Values from experiment

compound & method & bond length [Å] \\
\hline
KHMg2B12O16(OH)10(H2O)4 (kaliborite, mean of 8 K-O, for K-O) & experiment & 2.94 \\
Li (P63/mmc, hcp, structure assignment uncertain, for Li-Li, 78 K) & experiment & 3.08 \\
GeO2 (rutile type, the four equal bonds of the octahedron, for Ge-O) & experiment & 1.874 \\
Na0.873K0.027Ba0.1Nb0.855Sb0.045Ti0.1O3 (ceramic, tetragonal, for Na-O) & experiment & 2.789 \\